Experimental results

formula	Pockels coefficient (experimental) [pm/V]
Pb(Zn0.2933Nb0.5867)Ti0.12O3 (r13, corrected for piezoelectric contribution, large uncertainty, 298 K)	7
Ba2NaNb5O15 (at 633 nm, effective rc, unclamped)	34
LiNbO3 (at 633 nm, r51, low frequency (unclamped))	32
LiTaO3 (r51, unclamped)	20
GaAs (F-43m, zincblende)	1.2
LiTaO3 (at 630 nm, r33)	28.5
KNbO3 (orthorhombic perovskite (mm2), r51)	105
Ca2Nb2O7 (at 630 nm, r41, clamped)	2.7
LiNbO3 (R3c, effective rc = (ne/no)^3 r33 - r13, unclamped)	17.4
Na3Li(CrO4)2(H2O)6 (at 500 nm, r22, unclamped)	0.92
KH2PO4 (at 633 nm, tetragonal, r41)	8.6
CdS (at 10600 nm, r33)	2.75
LiTaO3 (at 633 nm, r22)	-0.2
Ba2NaNb5O15 (effective r_c, from half-wave voltage, 298 K)	33
ZnS (cubic, point group -43m, r41, 298 K)	2
GaAs (at 1150 nm, r41 (printed as r231), 298 K)	1.4